Researchers measured Pt (soft condition) and found that its Vickers hardness is 40 kgf/mm². Researchers measured Pt0.9127Sn0.0873 (polycrystal, solution treated) and found that its Vickers hardness is 210 kgf/mm². When CaF2 ((111) face) is measured, the Vickers hardness is 185 kgf/mm². Researchers measured BaB6 and found that its Vickers hardness is 3000 kgf/mm². When CaSO4(H2O)2 (gypsum, approximate, rounded value) is measured, the Vickers hardness is 40 kgf/mm². When VSi2 (ceramic) is measured, the Vickers hardness is 960 kgf/mm². Researchers measured Ti (high purity, 30 mass ppm O) and found that its Vickers hardness is 85 kgf/mm². When Al2O3 (R-3c, ceramic, α, >99.9% pure, 500 g load) is measured, the Vickers hardness is 1930 kgf/mm². When Fe3C (cementite, load 0.1 kgf, phase within chilled cast iron) is measured, the Vickers hardness is 1100 kgf/mm². When WSi2 is measured, the Vickers hardness is 1090 kgf/mm². When Pr (α, as cast, 298 K) is measured, the Vickers hardness is 37 kgf/mm². When Mo2C (50 kgf load) is measured, the Vickers hardness is 1500 kgf/mm². Researchers measured TaSi2 (P6222, CrSi2 type, 100 g load) and found that its Vickers hardness is 1560 kgf/mm². Researchers measured C (Fd-3m, diamond, microhardness, 50 g load) and found that its Vickers hardness is 8000 kgf/mm². Researchers measured FeB (film, wear-resistant coating) and found that its Vickers hardness is 1650 kgf/mm². When Pt0.8485Ga0.1515 (polycrystal, solution treated) is measured, the Vickers hardness is 225 kgf/mm². When SiC (ceramic) is measured, the Vickers hardness is 2700 kgf/mm². Researchers measured MnO2 (pyrolusite, average, parallel to fibers) and found that its Vickers hardness is 252 kgf/mm².